Reported measurements

Na (Debye fit to heat capacity at T near Debye temperature, calorimetric) | measured | Debye temperature 150 K